| formula | exciton binding energy [eV], experimental |
|---|---|
| CdI2 (metastable exciton X2 near 6 eV, above the fundamental edge) | 0.41 |
| Ar (solid, Frenkel exciton, gap minus lowest exciton energy) | 2.1 |
| Si | 0.014 |
| Cu2O (yellow series Rydberg from p levels, not the 1s binding) | 0.097 |
| KI | 0.4 |
| CdS (P63mc, wurtzite, A exciton, at or below 15 K) | 0.029 |
| BaBiO3 (indirect exciton, n=1, Ba/Bi ratio 1.05, 30 K) | 0.36 |
| RbF (n=1 Frenkel exciton) | 0.8 |